| composition | heat of adsorption [kJ/mol], experimental |
|---|---|
| Ti (standard enthalpy, third-law analysis assuming mobile adsorption, for Bk, 1670 K) | 392 |
| SiO2 (powder, silicalite-1 (MFI), for SF6, 300 K) | 34.4 |
| Ag (dissociative adsorption, for O2) | 175 |
| Pd ((111) face, initial heat at low coverage, for CO, 300 K) | 149 |
| Pt ((111) face, initial heat, low coverage, for O2) | 300 |
| CsCl (second-law, tracer amounts, for NbCl5) | 86 |
| Ni ((111) face, initial heat, low coverage, for H2) | 95 |
| Pt ((110) face, isosteric, CO coverage 0.2 to 0.5, for CO) | 160 |